- TaB2 (ceramic, pressed and sintered, density 11.7 g/cm3, 298 K): thermal conductivity (measured) 11 W/(m K)
- SiC (6H, 300 K): thermal conductivity (measured) 390 W/(m K)
- CdSe (P63mc, wurtzite): thermal conductivity (measured) 6.2 W/(m K)
- CdPb2Bi4S9 (lattice part, n-type, 775 K): thermal conductivity (measured) 0.5 W/(m K)
- Mg2Si (550 K): thermal conductivity (measured) 4.2 W/(m K)
- W (at STP): thermal conductivity (measured) 178 W/(m K)
- SnSe (Pnma, lattice part, near-stoichiometric crystal, 773 K): thermal conductivity (measured) 0.6 W/(m K)
- Tl (pure, 273 K): thermal conductivity (measured) 50.2 W/(m K)
- Pu (polycrystal, 173.2 K): thermal conductivity (measured) 4 W/(m K)
- I2 (orthorhombic, 300 K): thermal conductivity (measured) 0.449 W/(m K)
- MgAl2O4 (Fd-3m, spinel, approximate, 298 K): thermal conductivity (measured) 24.7 W/(m K)
- Tm (273 K): thermal conductivity (measured) 17 W/(m K)
- Al (cubic close-packed, 300 K): thermal conductivity (measured) 240 W/(m K)
- Er2Zr2O7 (ceramic, fluorite, corrected to full density, 673 K): thermal conductivity (measured) 1.27 W/(m K)
- Ca0.95Sm0.05MnO3 (perovskite, approximate value, 300 K): thermal conductivity (measured) 10 W/(m K)
- SiC (ceramic, porosity below 2%, 293 K): thermal conductivity (measured) 125 W/(m K)
- Sb (600 K): thermal conductivity (measured) 17.2 W/(m K)
- Be (300 K): thermal conductivity (measured) 194.9 W/(m K)
- Ca(Mn0.9In0.1)O3 (ceramic, 1173 K): thermal conductivity (measured) 2.5 W/(m K)
- VAl6: thermal conductivity (measured) 24.2 W/(m K)
- Ba8Ga16Ge30 (type I clathrate, total, approximate, nominal composition, 298 K): thermal conductivity (measured) 1 W/(m K)
- Mn (200 K): thermal conductivity (measured) 7.2 W/(m K)
- Ag (373 K): thermal conductivity (measured) 391 W/(m K)
- NbC (fcc, 296 K): thermal conductivity (measured) 14 W/(m K)